Table 8. Band gap of some solids
Material	E_g (eV)
Cu2MgSn3S8	1.65
Zn3GaInS6	3.26
Na6Si3S8O	3.57
CdYb2S4	2.5